formula & method & melting point [°C] \\
\hline
Se (grey, hexagonal) & experiment & 220.5 \\
YMg & experiment & 950 \\
BaMg2 & experiment & 607 \\
BaCa2Si3O9 & experiment & 1320 \\
Ti (high purity) & experiment & 1670 \\
ThP (approximate) & experiment & 3000 \\
MgO & experiment & 2831 \\
Dy2Ge3Se9 (incongruent) & experiment & 800 \\
PI3O & experiment & 50 \\
Ca12Al14O33 (congruent) & experiment & 1392 \\
Ce2C3 & experiment & 1530 \\
PrBr3 (hexagonal) & experiment & 691 \\
LiClO4(H2O)1 & experiment & 149 \\
KBF3(CN) (orthorhombic) & experiment & 170 \\
UGa3 (Pm-3m, Cu3Au type (L1_2), approximate) & experiment & 1300 \\
PtPb (P63/mmc, NiAs type, incongruent) & experiment & 795 \\
Ga (GaI (stable phase)) & experiment & 30 \\
In3InCl6 & experiment & 314 \\
AgInSe2 & experiment & 775 \\
Mn11Si19 & experiment & 1155 \\
Y3Al5O12 (Nd-doped) & experiment & 1940 \\
NiCl2 (above the 1 atm sublimation temperature) & experiment & 1030 \\
Bi4(GeO4)3 (cubic) & experiment & 1049.8 \\
VSi2 (P6222, C40) & experiment & 1699 \\